Reported measurements

According to lab measurements, Fe3O4 (Fd-3m, magnetite, inverse spinel, VRH average from single-crystal constants) has a shear modulus of 60 GPa.
In the laboratory, Re (P63/mmc, hcp) shows a shear modulus of 181 GPa.
In the laboratory, Si (isotropic aggregate from single-crystal elastic data) shows a shear modulus of 67 GPa.
In the laboratory, Fe (α, 298 K) shows a shear modulus of 80 GPa.
According to lab measurements, KBr (Fm-3m, rocksalt) has a shear modulus of 8.8 GPa.
According to lab measurements, Pt (fcc, 293 K) has a shear modulus of 66 GPa.
According to lab measurements, VC0.83 (used for 600 C calculation) has a shear modulus of 154 GPa.
In the laboratory, Fe (Im-3m, α) shows a shear modulus of 82 GPa.